| formula | Pockels coefficient [pm/V], experimental |
|---|---|
| Ba2NaNb5O15 (at 633 nm, orthorhombic, r33, low frequency (0 MHz)) | 48 |
| KNbO3 (at 633 nm, orthorhombic perovskite, r33, clamped, 295 K) | 35 |
| GaP (F-43m, at 630 nm, zincblende, r41, clamped) | 1.1 |
| LiTaO3 (r13, clamped) | 7.9 |
| LiNbO3 (r13) | 9 |
| BaTiO3 (tetragonal perovskite (4mm), r33) | 97 |
| NH4H2PO4 (at 546.1 nm, r41, 293 K) | 24 |
| ZnO (at 3390 nm, r33, clamped) | 1.9 |
| BaB2O4 (R3c, β, r11) | 2.7 |
| InP (at 1060 nm, r41 = r52 = r63) | 1.4 |
| Ca2Nb2O7 (at 633 nm, r12, clamped, near 60 MHz) | 6.7 |
| CdTe (at 27950 nm, cubic (-43m), r41, unclamped) | 5 |
| Bi4Ge3O12 (at 632.8 nm, r41, unclamped) | 0.96 |
| GaAs (F-43m, at 1064 nm, zincblende, r41, clamped) | -1.3 |
| LiTaO3 (at 3391.3 nm, r51, unclamped, 298 K) | 15 |
| CdS (at 1150 nm, hexagonal, r51, unclamped) | 2 |
| CdS (at 1150 nm, hexagonal (6mm), r51) | 2 |
| NH4H2PO4 (tetragonal (-42m), r63) | -8.5 |
| LiTaO3 (effective rc = r33-(n1/n3)^3 r13, clamped) | 28 |
| GaAs (at 10600 nm) | 1.5 |
| LiNbO3 (at 633 nm, r333 (r33)) | 31 |
| BaTiO3 (at 632.8 nm, tetragonal 4mm, r42, unclamped) | 1700 |
| CdS (at 3390 nm, hexagonal (6mm), r33) | 2.9 |
| BaTiO3 (at 632.8 nm, tetragonal, r13, clamped, 298 K) | 8 |